Laboratory data

| formula | superconducting temperature [K], measured |
|---|---|
| (Y0.7Th0.3)2C3.1 (I-43d, Pu2C3 type) | 17 |